Laboratory data

composition, source, formation enthalpy [kJ/mol]
"AlN (hexagonal, 298.15 K)", experimental, -318
Nd(IO3)3 (298.15 K), experimental, -1390
"CaTiO3 (Pnma, perovskite, 298.15 K)", experimental, -1660
"PbO2 (tetragonal, 298 K)", experimental, -277
TiAl (298 K), experimental, -75
"HgS (α (cinnabar), 298 K)", experimental, -58
GdCl3, experimental, -1030
SnSb2Te4 (298 K), experimental, -140
MoBr4, experimental, -321
"Fe3O4 (Fd-3m, magnetite, 298 K)", experimental, -1120
ThCl4 (298 K), experimental, -1190
"ZrF4 (C2/c, monoclinic, 298 K)", experimental, -1860
"BeF2 (quartz, 298 K)", experimental, -1030
FeI2(NH3)2, experimental, -365
UO3 (298 K), experimental, -1230
"Ca3Al2Si3O12 (grossular, 298 K)", experimental, -6650
K3PO4 (298.15 K), experimental, -1990
"NH4H2PO4 (tetragonal, 298 K)", experimental, -1450
"UO3(H2O) (α, orthorhombic, average of solubility-derived and hydration-enthalpy-extrapolated values, 298.15 K)", experimental, -1530
"MnO2 (orthorhombic, 298 K)", experimental, -520
ZrSi2 (298 K), experimental, -159
NaClO2 (298.15 K), experimental, -307
"CaSiO3 (α, pseudowollastonite, 298 K)", experimental, -1580
NdBr3 (298.15 K), experimental, -873
TaC (298 K), experimental, -144
KAlSi3O8 (orthoclase), experimental, -3960
"FeTiO3 (R-3, ilmenite, 298.15 K)", experimental, -1240
"(NH4)3PO4 (relative to white phosphorus, 298.15 K)", experimental, -1670
BaPuO3 (298 K), experimental, -1650
"ThCl4 (I41/a, tetragonal, 298 K)", experimental, -1190
NaSCN (298.15 K), experimental, -174
PbS (298 K), experimental, -100